composition	defect level above the valence band (lab-measured) [eV]
Si (donor, +/0, for Pd)	0.33
GaN (acceptor, approximate, from broad PL band assuming conduction band to acceptor recombination, for Li)	0.75
GaAs (deep acceptor, tentative assignment, for Ga vacancy)	0.28
Si (1 MeV electron irradiated, for divacancy)	0.21
Si (donor, metastable center, single charge, for vacancy)	0.05
GaAs (double donor, for As antisite)	0.52
ZnS (single donor (0/+), for V)	2.11
GaAs (acceptor, for Cr)	0.79
Si (acceptor, low concentration, for B)	0.045
GaAs (single acceptor (0/-), for Cr)	0.81
Si (acceptor, ground state, for B)	0.044
Si (anneals out at 150 C, for Cu)	0.22
Si (hole trap, for Ni)	0.18
GaAs (simple acceptor, ionization energy, for Ge)	0.038
GaP (acceptor, one of two levels, for Fe)	0.82
InP (acceptor, isolated substitutional, for Fe, 1.3 K)	0.785
GaAs (for Ga vacancy, 5 K)	0.81
Cd0.9Mn0.1Te (shallow acceptor, for P)	0.11
GaAs (F-43m, zincblende, acceptor, Ga site, for Zn)	0.031
SiC (P63mc, 6H, donor, quasi-cubic Si sites, for V)	1.46
ZnS (single acceptor (0/-), for Ni)	2.48
Ge (shallow acceptor, for Al)	0.0108
Si (donor, for Pd)	0.32
Si (dominant recombination level in n-type, for Pt)	0.42